Laboratory data

Measurements on AgNO3 (II, to unidentified phase) yield a transition pressure of 21.2 kbar.
Measurements on CeAs (Fm-3m, B1, to B2) yield a transition pressure of 140 kbar.
Measurements on ZnSiO3 (clinopyroxene, to ilmenite, at 1000 C, 1273 K) yield a transition pressure of 120 kbar.
By experiment, one obtains for La0.175Nd0.525Ca0.3MnO3 (O'-orthorhombic perovskite, to O-orthorhombic, 18O-exchanged sample) a transition pressure of 10.5 kbar.